Values from experiment

CdTe (n-type, chemically etched surface slightly Te-deficient, with Sb, 298 K) by measurement -> Schottky barrier for electrons 0.93 eV
ZnO (film, organic solvent, toluene and DMSO treated, ideality factor 1.4, with Pd) by measurement -> Schottky barrier for electrons 0.68 eV
GaAs (approximate, contact not annealed, with Au) by measurement -> Schottky barrier for electrons 0.9 eV
GaN (n-type, chemically cleaned, air-exposed, with Pd) by measurement -> Schottky barrier for electrons 1.9 eV